When NaOH is measured, the unit cell is a = 3.401 Å, b = 3.398 Å, c = 11.378 Å.
When BaCaB2O5 is measured, the unit cell is a = 6.568 Å, b = 20.545 Å, c = 8.201 Å.
Researchers measured CoFe2O4 (Fd-3m, powder, spinel) and found that its unit cell is a = 8.395 Å.
When NiMnO3 (R-3, ilmenite, 298 K) is measured, the unit cell is c = 13.601 Å.